{"formula": "As2O3 (claudetite, given as specific gravity, 298 K)", "source": "lab-measured", "density [g/cm³]": 4.15}
{"formula": "Bi7Te3 (R-3m, hedleyite, directly measured, natural mineral)", "source": "lab-measured", "density [g/cm³]": 8.91}
{"formula": "SrCl2", "source": "lab-measured", "density [g/cm³]": 3.09}
{"formula": "MnTiO3 (R-3, pyrophanite, calculated from cell dimensions)", "source": "lab-measured", "density [g/cm³]": 4.58}
{"formula": "CoSeO3(H2O)2 (cobaltomenite)", "source": "lab-measured", "density [g/cm³]": 3.39}
{"formula": "Cu2ZnGeS4 (orthorhombic, experimental density)", "source": "lab-measured", "density [g/cm³]": 4.34}
{"formula": "FeSO4(NH4)2SO4(H2O)6", "source": "lab-measured", "density [g/cm³]": 1.81}
{"formula": "BaSO4 (blanc fixe pigment)", "source": "lab-measured", "density [g/cm³]": 4.35}
{"formula": "PbCO3 (cerussite, given as specific gravity)", "source": "lab-measured", "density [g/cm³]": 6.56}
{"formula": "BeYSiO4(OH) (hingganite)", "source": "lab-measured", "density [g/cm³]": 3.88}
{"formula": "Ca10(PO4)6CO3(H2O) (P63/m, carbonate-apatite, 298 K)", "source": "lab-measured", "density [g/cm³]": 3.281}
{"formula": "La (hcp)", "source": "lab-measured", "density [g/cm³]": 6.174}
{"formula": "BaCO3 (witherite)", "source": "lab-measured", "density [g/cm³]": 4.219}
{"formula": "KMn2(CrO4)2(OH)(H2O) (C2/m, natrochalcite type)", "source": "lab-measured", "density [g/cm³]": 3.09}
{"formula": "Y4Al2O9 (ceramic, 99.5% dense, spark plasma sintered at 1800 C)", "source": "lab-measured", "density [g/cm³]": 4.497}
{"formula": "Na0.5K0.5NbO3", "source": "lab-measured", "density [g/cm³]": 4.51}
{"formula": "Na2Ti2Si2O9 (ramsayite)", "source": "lab-measured", "density [g/cm³]": 3.43}
{"formula": "PrScO3 (perovskite, from unit-cell volume)", "source": "lab-measured", "density [g/cm³]": 5.965}
{"formula": "V (bcc)", "source": "lab-measured", "density [g/cm³]": 6.11}
{"formula": "CoAsS (cobaltite, specific gravity of mineral)", "source": "lab-measured", "density [g/cm³]": 6.3}
{"formula": "Ce2(CO3)3(H2O)4 (P21212, calkinsite, measured specific gravity)", "source": "lab-measured", "density [g/cm³]": 3.28}
{"formula": "CuAlS2 (I-42d, chalcopyrite)", "source": "lab-measured", "density [g/cm³]": 3.45}
{"formula": "Au (fcc, 293 K)", "source": "lab-measured", "density [g/cm³]": 19.29}
{"formula": "BaSO4 (298 K)", "source": "lab-measured", "density [g/cm³]": 4.48}
{"formula": "Na0.25La0.75Mg0.25Ti0.75O3 (Pnma, perovskite, theoretical density from X-ray cell)", "source": "lab-measured", "density [g/cm³]": 5.57}
{"formula": "LiNbO3 (R3c, ilmenite)", "source": "lab-measured", "density [g/cm³]": 4.628}
{"formula": "KAlSi3O8 (K-feldspar)", "source": "lab-measured", "density [g/cm³]": 2.59}
{"formula": "ZnAl2Te4 (I-4)", "source": "lab-measured", "density [g/cm³]": 4.9}
{"formula": "TiN (theoretical (fully dense) value)", "source": "lab-measured", "density [g/cm³]": 5.43}
{"formula": "Nd (298 K)", "source": "lab-measured", "density [g/cm³]": 7.01}
{"formula": "FeTiO3 (ilmenite)", "source": "lab-measured", "density [g/cm³]": 4.788}
{"formula": "CdSO4(H2O) (given as specific gravity)", "source": "lab-measured", "density [g/cm³]": 3.786}